Reported measurements

composition & method & Schottky barrier for electrons [meV] \\
\hline
Si (n-type Si, with Pd2Si) & experiment & 730 \\
Si (n-type, with Pd2Si) & experiment & 730 \\
Si (n-type Si, with TaSi2) & experiment & 600 \\